Reported measurements

Measurements on MgGa2O4 (Fd-3m, spinel) yield a density of 5.317 g/cm³.